Dy1.2Mo6S8 (rhombohedral) | experimental | Néel temperature 0.4 K
CeCoGe3 (I4mm, BaNiSn3 type) | experimental | Néel temperature 21 K
Sr0.73CuO2 | experimental | Néel temperature 10 K
FeOOH (Pnma, goethite, defect-free bulk, approximate) | experimental | Néel temperature 400 K
Sr2NiReO6 (perovskite) | experimental | Néel temperature 17 K
GdIH0.86 (approximate) | experimental | Néel temperature 50 K
Fe2O3 (Ia-3, β, bixbyite) | experimental | Néel temperature 119 K
ScMnO3 (hexagonal YMnO3 type, approximate) | experimental | Néel temperature 120 K
Mn3Pt | experimental | Néel temperature 475 K
Fe2O3 (rhombohedral) | experimental | Néel temperature 953 K
TbPO4 (I41/amd, zircon, approximate value) | experimental | Néel temperature 2.2 K
HoMnO3 (hexagonal, Mn3+ moment ordering) | experimental | Néel temperature 76 K
K2MnF5(H2O) (canted spins, zero external field) | experimental | Néel temperature 17.6 K
GdPdSb (P63/mmc, CaIn2 type) | experimental | Néel temperature 17 K
Tl2MnF5(H2O) | experimental | Néel temperature 28 K
LiCu2O2 (Pnma, lower of two successive magnetic transitions) | experimental | Néel temperature 22 K
LaFeAsO (approximate, Fe sublattice) | experimental | Néel temperature 140 K
FeO(OH) (lepidocrocite) | experimental | Néel temperature 52 K
UPt3 (weak antiferromagnetic order, seen only by neutrons) | experimental | Néel temperature 5 K
FeOF | experimental | Néel temperature 317 K
Ca3Ru2O7 | experimental | Néel temperature 56 K
LaFeO3 (orthoferrite, canted antiferromagnet, printed as Tc) | experimental | Néel temperature 740 K
FeS (troilite, Fe1-xS, x near 0) | experimental | Néel temperature 600 K
TbMn2Ge2 (Mn sublattice; ferromagnetic at low temperature) | experimental | Néel temperature 414 K